formula & method & linear thermal expansion coefficient [10⁻⁶/K] \\
\hline
ThO2 (293 to 2773 K) & experiment & 10.9 \\
Li (polycrystal, 270 K) & experiment & 45.7 \\
LiSrGaF6 (P-31c, colquiriite, Cr3+-doped, along a) & experiment & 12 \\
Na (298 K) & experiment & 77 \\
La0.8Sr0.2CoO3 (perovskite, temperature range not clearly stated) & experiment & 19.1 \\
ZrC (1273 K) & experiment & 6.6 \\
Zn (100 K) & experiment & 23 \\
La0.6Sr0.4Co0.2Fe0.8O3 (perovskite, oxygen-deficient (3-delta), 973 K) & experiment & 13.8 \\
Nd0.50Y1.50(WO4)3 (mean linear) & experiment & -1.26 \\
P (white, 273 to 373 K) & experiment & 124 \\
HfB2 (ceramic, hexagonal, 293 to 1273 K) & experiment & 5.3 \\
BP (F-43m, 300 K) & experiment & 2.9 \\
Al2O3 (at 273 or 293 K, in the basal plane) & experiment & 5 \\
Pt & experiment & 8.3 \\
BaUO3 (mean coefficient, undoped) & experiment & 11 \\
YCa4O(BO3)3 (along b, 293 to 1173 K) & experiment & 8.2 \\
Ir (293 K) & experiment & 6.8 \\
PrSi (823 to 1173 K) & experiment & 11.6 \\
Mg2SiO4 (forsterite, along a, 100 K) & experiment & 1.39 \\
UN (Fm-3m, NaCl type) & experiment & 8.6 \\
CdSe (hexagonal, along a) & experiment & 4.9 \\
Cr5B3 (I4/mcm, Cr5B3 type) & experiment & 13.7 \\
La0.6Sr0.4FeO3 (ceramic, perovskite, oxygen-deficient (3-delta), 1023 to 1273 K) & experiment & 18.63 \\
Ba0.5Sr0.5Co0.8Fe0.2O3 (perovskite, oxygen-deficient, O3-delta) & experiment & 24 \\
B4C (reinforcement particles) & experiment & 3.5 \\
TiO2 (brookite, along b, 1173 K) & experiment & 6.9 \\
Al2O3 (ceramic, 99.5% Al2O3, dense, 1073 to 1273 K) & experiment & 9.4 \\
BaZrO3 (perovskite, approximate value, 303 to 1273 K) & experiment & 7.9 \\
CuInSe2 (I-42d, chalcopyrite, along c) & experiment & 8.6 \\
CaFeSi2O6 (hedenbergite, along b, 297 to 1273 K) & experiment & 17.6 \\
CaMgSi2O6 (diopside, along b, 297 to 1273 K) & experiment & 20.5 \\
MgB2 & experiment & 8.1 \\